Measured properties

formula & method & Young's modulus [GPa] \\
\hline
Al6Si2O13 (mullite, fully dense, 298 K) & experiment & 230 \\
Pb (293 K) & experiment & 15.9 \\
Si3N4 (bulk value) & experiment & 280 \\
Cu (approximate) & experiment & 124.54 \\